CaAu5 has a gap of 0 eV. It is a metal.

What is the gap of ScAu? It has none, as it is a metal.

AuPb2 is a metal, with no gap.

Ti3Au has a gap of 0 eV. It is a metal.